Researchers measured Ag (Fm-3m, fcc (A1), 298 K) and found that its heat capacity is 25.5 J/(mol K).
Researchers measured Sn (body-centred tetragonal, mean over 0-100 C, 273 to 373 K) and found that its heat capacity is 26.1 J/(mol K).
When TaN (298.15 K) is measured, the heat capacity is 41.87 J/(mol K).
Researchers measured FeS2 (Pa-3, pyrite, 298 K) and found that its heat capacity is 62.2 J/(mol K).